TiSi2 (orthorhombic) was studied experimentally, and its density equals 3.9 g/cm³. HgCl (calomel, typical value for natural mineral) was studied experimentally, and its density equals 7.2 g/cm³. Ag0.25Pb3.5Sb0.25Te4 (tetragonal, calculated from X-ray cell) was studied experimentally, and its density equals 8 g/cm³. Fe2SiO4 (α, 298 K) was studied experimentally, and its density equals 4.4 g/cm³. As measured, NaMg3Al6(BO3)3Si6O18(OH)4 (dravite) is found to have a density of 3.1 g/cm³. V4AlC2.7 (413 MAX phase, theoretical density from lattice parameters) was studied experimentally, and its density equals 5.2 g/cm³. As measured, Th (Im-3m, bcc, high-temperature phase, stable 1360-1750 C) is found to have a density of 11 g/cm³. NH4HS (P4/nmm) was studied experimentally, and its density equals 1.2 g/cm³. As measured, GaPO4 (trigonal) is found to have a density of 3.6 g/cm³. As measured, Mn (cubic complex, 298 K) is found to have a density of 7.5 g/cm³. As measured, LiIO3 is found to have a density of 4.5 g/cm³. As measured, Ba(Fe0.33Nb0.67)O3 (perovskite-type) is found to have a density of 6.5 g/cm³. K2SO4 (Pnma, arcanite, synthetic) was studied experimentally, and its density equals 2.7 g/cm³. Ge was studied experimentally, and its density equals 5.4 g/cm³. Na2Ga2GeSSe5 (orthorhombic, calculated from X-ray cell) was studied experimentally, and its density equals 3.9 g/cm³. As measured, CsCu2I3 is found to have a density of 5 g/cm³. As measured, SiO2 (quartz (amethyst), specific gravity of mineral) is found to have a density of 2.6 g/cm³. TlBr0.6I0.4 (298 K) was studied experimentally, and its density equals 7.4 g/cm³. As measured, HgGa2S4 is found to have a density of 5 g/cm³. As measured, P3N3Cl6 (293 K) is found to have a density of 2 g/cm³. SnTe (Fm-3m, polycrystal, cubic, main phase of sintered pellet with SnO2 and Te) was studied experimentally, and its density equals 6.4 g/cm³. As measured, In2Te3 (F-43m, B3) is found to have a density of 5.8 g/cm³. Si (diamond cubic, 293 K) was studied experimentally, and its density equals 2.3 g/cm³. As measured, LuFe10Mo2 (I4/mmm, ThMn12 type, theoretical density from lattice constants) is found to have a density of 8.9 g/cm³. As measured, HfC (Fm-3m, rock salt, theoretical density) is found to have a density of 13 g/cm³. Pb0.875Sr0.125(Zr0.56Ti0.44)O3 (ceramic, PZT-4 ceramic) was studied experimentally, and its density equals 7.5 g/cm³. Al2SiO5 (andalusite, 293 K) was studied experimentally, and its density equals 3.1 g/cm³. Sn(SeO3)2 (β, monoclinic, calculated from X-ray cell) was studied experimentally, and its density equals 4.7 g/cm³. CaI2 (hexagonal) was studied experimentally, and its density equals 4 g/cm³. C (graphite) was studied experimentally, and its density equals 2.3 g/cm³. As measured, SrSi2 (I41/amd, α-ThSi2 type, high-pressure high-temperature synthesised form) is found to have a density of 3.5 g/cm³. Sm3Fe5O12 (Ia-3d, garnet) was studied experimentally, and its density equals 6.2 g/cm³.